Reported measurements

In the laboratory, RbBr (Fm-3m, rock salt, adiabatic, from single-crystal elastic constants, 295 K) shows a bulk modulus of 13.84 GPa.

According to lab measurements, In (face-centered tetragonal) has a bulk modulus of 41.1 GPa.

In the laboratory, Al (80 K) shows a bulk modulus of 79.2 GPa.

In the laboratory, Mg1.76Fe0.24SiO4 (Fd-3m, ringwoodite, adiabatic, hydrous with 1.00 wt% H2O, K' fixed at 4.8) shows a bulk modulus of 176 GPa.